Measured properties

formula	refractive index (experimental)
ZrO2 (film, evaporated optical coating)	2.1
TiO2 (film, visible)	2.4
Zn2Cu(AsO4)2 (at 589 nm, stranskiite, greatest principal value)	1.874
SiO2 (amorphous, at 9569 nm, vitreous silica, at 1045 cm-1, peak of n in Si-O-Si stretch band)	3.18
Al2O3 (at 700 nm, ruby, Cr-doped (ruby), in the basal plane)	1.7635
BaAl2Si6O16(H2O)5 (P21/m, at 589 nm, Ba analog of brewsterite, natural, New York, minor Sr, middle principal value)	1.517
Re (at 488 nm, along c)	2.99
BaTiO3 (above Curie temperature, 408 to 433 K)	2.4
NaH2AsO4(H2O) (at 589 nm, orthorhombic, middle principal value)	1.5535
GaAs (F-43m, at 900 nm, zincblende)	3.57
CaZrSi3O9(H2O)2 (P63/mmc, at 589 nm, calcium catapleiite, in the basal plane)	1.603
NaCl (at 560 nm)	1.5461
LiNbO3 (film, at 632.8 nm, liquid phase epitaxy on Z-cut LiTaO3, in the basal plane)	2.288
Al2O3 (alumina, at 60-420 GHz)	3.098
CuSO4(H2O)5 (at 589 nm, chalcanthite)	1.5368
Cs2Ce(SO4)3(H2O) (P21/c, monoclinic, greatest principal value)	1.706